Reported measurements

In the laboratory, Ni (fcc, commercial purity) shows a density of 8.9 g/cm³. According to lab measurements, BiOI (tetragonal crystals) has a density of 7.9 g/cm³. According to lab measurements, TaB2 (P6/mmm, C32) has a density of 13 g/cm³. In the laboratory, K2TeCl6 shows a density of 2.6 g/cm³. In the laboratory, Gd2O3 (Eu-doped scintillator) shows a density of 7.5 g/cm³. According to lab measurements, ZrN has a density of 7.1 g/cm³. According to lab measurements, Li3PO4(H2O)12 has a density of 1.6 g/cm³. In the laboratory, NiSi shows a density of 5.9 g/cm³. In the laboratory, Pb (448 K) shows a density of 11 g/cm³. In the laboratory, NaI (Tl-doped) shows a density of 3.7 g/cm³. According to lab measurements, UO2(NH2O)2(H2O)4 (P-1) has a density of 3.2 g/cm³. In the laboratory, Al (EC grade conductor aluminum, 293 K) shows a density of 2.7 g/cm³. In the laboratory, Tl2Ca2Ba2Cu3O10 (I4/mmm) shows a density of 7 g/cm³. In the laboratory, NaI (280 K) shows a density of 3.7 g/cm³. In the laboratory, Tl4GeS4 (monoclinic, X-ray density) shows a density of 6.8 g/cm³. In the laboratory, Ca3(VO4)2 (R3c, II, trigonal) shows a density of 3.2 g/cm³. According to lab measurements, Cu (polycrystal, hard-drawn) has a density of 8.9 g/cm³. In the laboratory, ZnSe (P63mc, wurtzite) shows a density of 5.3 g/cm³. According to lab measurements, Al2O3 (γ) has a density of 3.7 g/cm³. According to lab measurements, Li2Sr4B12O23 (P21/c, calculated from X-ray cell) has a density of 3.5 g/cm³. In the laboratory, Sr4OI6 (hexagonal, directly measured density) shows a density of 4.8 g/cm³. According to lab measurements, Pb2V2O7 (chervetite) has a density of 6.5 g/cm³. In the laboratory, CaCO3 (vaterite, 298 K) shows a density of 2.6 g/cm³. According to lab measurements, FeO(OH) (Pnma, goethite) has a density of 4.3 g/cm³. In the laboratory, AgHgAsS3 (laffittite, calculated from lattice parameters) shows a density of 6.2 g/cm³. According to lab measurements, Ge2Sb2Te5 (trigonal, X-ray density) has a density of 6.3 g/cm³. In the laboratory, Yb5ErCl13 shows a density of 5.3 g/cm³. According to lab measurements, CuCl2 has a density of 3.4 g/cm³. According to lab measurements, HgBr2 has a density of 6.1 g/cm³. In the laboratory, Sn (gray) shows a density of 5.8 g/cm³. In the laboratory, SiO2 (γ-tridymite, low-temperature orthorhombic form, 293 K) shows a density of 2.3 g/cm³. In the laboratory, U (alpha, 293 K) shows a density of 19 g/cm³.